Task: give the experimental result for BaSO4 (at 589 nm, barite, single listed index).
Answer: refractive index 1.64

Q: What refractive index has been measured for AsS (at 630 nm, realgar, least principal value, 298 K)?
A: 2.507.